Laboratory data

formula, source, melting point [°C]
PbBr2, experimental, 368